## CaO
Experimental results
Poisson's ratio: 0.23

## GaAs (equals C12/(C11+C12), along [100])
Experimental results
Poisson's ratio: 0.311

## Si
Experimental results
Poisson's ratio: 0.215

## Cu (polycrystal, hot-rolled, average value)
Experimental results
Poisson's ratio: 0.33

## Fe (annealed, 298 K)
Experimental results
Poisson's ratio: 0.27

## ZnS (polycrystal, cubic, CVD, hot isostatically pressed, multispectral grade)
Experimental results
Poisson's ratio: 0.28

## Pb5(SiO4)(VO4)2 (hexagonal, Hill average from measured single-crystal stiffnesses, 298 K)
Experimental results
Poisson's ratio: 0.292

## Al (220 K)
Experimental results
Poisson's ratio: 0.343

## Al2O3 (bulk value)
Experimental results
Poisson's ratio: 0.28

## Al72Pd19.5Mn8.5 (quasicrystal)
Experimental results
Poisson's ratio: 0.252

## Mn0.524Zn0.389Fe2.12O4 (polycrystal, apparent density 4.93 g/cm3)
Experimental results
Poisson's ratio: 0.33

## Fe (Im-3m, α, 298 K)
Experimental results
Poisson's ratio: 0.29

## Cu (polycrystal, drawn rod)
Experimental results
Poisson's ratio: 0.348

## Ni (polycrystal, fcc)
Experimental results
Poisson's ratio: 0.297

## LaSi3N5 (ceramic)
Experimental results
Poisson's ratio: 0.238

## La (P63/mmc, dhcp, 300 K)
Experimental results
Poisson's ratio: 0.28